Laboratory data

As measured, ZnFe2O4 (ceramic, sintered at 1300 C, 180 K) is found to have a thermal conductivity of 0.0402 W/(cm K).

Cu (99.999% pure, 10 K) was studied experimentally, and its thermal conductivity equals 135 W/(cm K).

Ni (high-purity specimen, 1000 K) was studied experimentally, and its thermal conductivity equals 0.718 W/(cm K).

Ti (hcp, 298 K) was studied experimentally, and its thermal conductivity equals 0.2 W/(cm K).

As measured, Cu (practically constant over the range, 100 to 1000 K) is found to have a thermal conductivity of 3.8 W/(cm K).

As measured, LiYF4 (tetragonal, Nd-doped) is found to have a thermal conductivity of 0.06 W/(cm K).

Bi2Te3 (approximate low-temperature maximum, pure crystal, 8 K) was studied experimentally, and its thermal conductivity equals 0.6 W/(cm K).

As measured, Mg0.65Ni0.35O (ceramic, solid solution, corrected to zero porosity, 1548.2 K) is found to have a thermal conductivity of 0.0201 W/(cm K).

ZrO2 (973 K) was studied experimentally, and its thermal conductivity equals 0.02 W/(cm K).

C (Fd-3m, diamond, type IIa, isotopically purified 12C, averaged literature data, 300 K) was studied experimentally, and its thermal conductivity equals 33.2 W/(cm K).

CaSnO3 (specimen density 5.08 g/cm3, 0.57% water absorption, second run, 317.9 K) was studied experimentally, and its thermal conductivity equals 0.0302 W/(cm K).

As measured, Mg2SiO4 (Pnma, forsterite, lightly Cr4+-doped laser crystal) is found to have a thermal conductivity of 0.08 W/(cm K).

As measured, Tb (along b, 298 K) is found to have a thermal conductivity of 0.1 W/(cm K).

As measured, Cu (1100 K) is found to have a thermal conductivity of 3.5 W/(cm K).

Al2O3 (1000 K) was studied experimentally, and its thermal conductivity equals 0.08 W/(cm K).

As measured, Si3N4 (hexagonal) is found to have a thermal conductivity of 0.126 W/(cm K).

As measured, Fe (purity at least 99.9%, 100 K) is found to have a thermal conductivity of 1.32 W/(cm K).

Pt (291 K) was studied experimentally, and its thermal conductivity equals 0.767 W/(cm K).

As measured, Pt (1000 K) is found to have a thermal conductivity of 0.748 W/(cm K).

As measured, GaP0.2As0.8 (polycrystal, Te-, Se- or Si-doped, n = 2-4e18 cm-3, 273 K) is found to have a thermal conductivity of 0.2 W/(cm K).

As measured, Al (polycrystal, high purity, zero magnetic field, approximate, 70 K) is found to have a thermal conductivity of 5 W/(cm K).

Al2O3 (sapphire) was studied experimentally, and its thermal conductivity equals 0.439 W/(cm K).

Tl (P63/mmc, hcp, 298 K) was studied experimentally, and its thermal conductivity equals 0.461 W/(cm K).

As measured, Fe (high-purity specimen, 1000 K) is found to have a thermal conductivity of 0.323 W/(cm K).